Laboratory data

In the laboratory, SiO2 (amorphous, quartz glass, transparent quartz glass, 293 K) shows a breakdown field of 0.44 MV/cm.
According to lab measurements, BeO (ceramic, 3.17 mm thick, density 2.85 g/cm3) has a breakdown field of 0.12 MV/cm.
According to lab measurements, Al2O3 (ceramic, 99.5 wt% pure, density 3870 kg/m3) has a breakdown field of 0.87 MV/cm.
According to lab measurements, SiO2 (amorphous, film, microelectronics oxide) has a breakdown field of 10 MV/cm.
According to lab measurements, Al2O3 (ceramic, alumina thin-film substrate) has a breakdown field of 0.3 MV/cm.
In the laboratory, SiO2 (amorphous, film, 100 nm ICPECVD film deposited at 80 C, field at leakage of 1 uA/cm2) shows a breakdown field of 6.3 MV/cm.
In the laboratory, Ta2O5 (film, reactively sputtered film) shows a breakdown field of 1 MV/cm.
In the laboratory, Si shows a breakdown field of 0.57 MV/cm.
In the laboratory, KBr (approximate value, 298 K) shows a breakdown field of 0.8 MV/cm.
In the laboratory, GaAs (at doping of 10^17 cm-3, 298 K) shows a breakdown field of 0.6 MV/cm.
According to lab measurements, Y2BaCuO5 (film, 1000 A layer on YBa2Cu3O7-d, before annealing) has a breakdown field of 0.05 MV/cm.
According to lab measurements, AlN (ceramic, liquid-phase sintered) has a breakdown field of 0.3 MV/cm.
According to lab measurements, KF (along [100], 298 K) has a breakdown field of 1.9 MV/cm.
According to lab measurements, ZrO2 has a breakdown field of 0.05 MV/cm.
According to lab measurements, Ta2O5 (film) has a breakdown field of 5.4 MV/cm.
In the laboratory, InP (cubic) shows a breakdown field of 0.5 MV/cm.
In the laboratory, Si (1e+17 carriers per cm³, n-type, donor doping 1e17 cm-3, 300 K) shows a breakdown field of 0.6 MV/cm.
According to lab measurements, SiO2 (amorphous, fused quartz substrate) has a breakdown field of 0.16 MV/cm.